Values from experiment

Be (residual resistivity ratio 15.5, in the basal plane, 300 K) | experimental | resistivity 3.67 μΩ cm
Ir (293 K) | experimental | resistivity 4.6 μΩ cm
Cu0.946Au0.054 (alloy, 85 wt% Cu, 293 K) | experimental | resistivity 4.33 μΩ cm
Al (approximate value, 293 K) | experimental | resistivity 2.8 μΩ cm
Er (ideal, residual resistivity subtracted, 80 K) | experimental | resistivity 39 μΩ cm
Cr (polycrystal, well annealed, 293 K) | experimental | resistivity 13 μΩ cm
Zn (polycrystal, random orientation) | experimental | resistivity 6 μΩ cm
Er (polycrystal, residual resistivity subtracted, 80 K) | experimental | resistivity 39 μΩ cm
Rh (annealed) | experimental | resistivity 4.51 μΩ cm
Tl (hexagonal, 300 K) | experimental | resistivity 15 μΩ cm
Co (approximate value, 293 K) | experimental | resistivity 5 μΩ cm
Cu0.766Ni0.234 (nominal composition, converted from wt%) | experimental | resistivity 29.92 μΩ cm
Cu0.977Al0.023 (alloy, composition converted from wt%, 100 K) | experimental | resistivity 3.22 μΩ cm
Cd (electrical conductivity, 298 K) | experimental | resistivity 6.85 μΩ cm
Zn (with trace of iron) | experimental | resistivity 5.75 μΩ cm
MgB2 (P6/mmm, film, AlB2 type, approximate, HPCVD film, residual resistivity ratio about 80, 300 K) | experimental | resistivity 8.5 μΩ cm
Nb (293 K) | experimental | resistivity 13.1 μΩ cm
Cu (conductor copper, hard-drawn, 293 K) | experimental | resistivity 1.786 μΩ cm
Rb (308 K) | experimental | resistivity 13.4 μΩ cm
Cu (bulk) | experimental | resistivity 1.54 μΩ cm
Cu (at least 99.90% pure, 293 K) | experimental | resistivity 1.724 μΩ cm
Cu (annealed, 293 K) | experimental | resistivity 1.724 μΩ cm
Au (573 K) | experimental | resistivity 4.55 μΩ cm
Bi2Sr2CaCu2O8 (Bi-2212, annealed at 745 C in 0.3 mbar O2, 300 K) | experimental | resistivity 394 μΩ cm